Experimental results

| composition | density [g/cm³], measured |
|---|---|
| SiO2 (high (β) quartz, high-temperature polymorph) | 2.53 |
| Ta (polycrystal, recrystallized) | 16.6 |
| Cs2ThO3 (cubic, theoretical (X-ray) density) | 6.349 |
| Pt0.8Ir0.2 | 21.7 |
| PrCl3(H2O)7 (triclinic, 290 K) | 2.25 |
| Cs4Ca(VO3)6(H2O)2 (orthorhombic) | 3.05 |
| Pr2(MoO4)3 (tetragonal) | 4.84 |
| Co3O4 (Fd-3m, spinel) | 6.1 |
| Sc (arc melted, 293 K) | 3 |
| La (hexagonal, 293 K) | 6.145 |
| Gd (hcp, 373 K) | 7.872 |
| Sc2S3 (Sc2S3 type, orthorhombic, 298 K) | 2.89 |
| NaI (300 K) | 3.6689 |
| BaBr2 (printed as specific gravity) | 4.78 |
| Ge0.2Na0.8Sb0.8Te1.8 (cubic, X-ray density, metastable, quenched) | 5.36 |
| ZnO (wurtzite) | 5.606 |